Task: give the experimental result for NaMgF3 (orthorhombic perovskite).
Answer: unit cell a = 5.363 Å, b = 7.676 Å, c = 5.503 Å

Task: give the experimental result for CsMoP2O7.
Answer: unit cell a = 7.724 Å, b = 10.3 Å, c = 8.488 Å

Task: give the experimental result for Na2Mg3Fe2Si8O22(OH)2 (magnesioriebeckite).
Answer: unit cell a = 9.7 Å, b = 17.944 Å, c = 5.273 Å

Task: give the experimental result for CrN (fcc metal lattice, 298 K).
Answer: unit cell a = 4.14 Å